Experimental results

formula, source, piezoelectric coefficient d11 [pC/N]
"SiO2 (quartz, opposite sign convention or handedness)", experimental, -2.25
"GaPO4 (α, 298 K)", experimental, 4.5
"SiO2 (α-quartz, left-handed)", experimental, 2.3
"SiO2 (quartz, 0° X-cut, thickness mode)", experimental, 2.3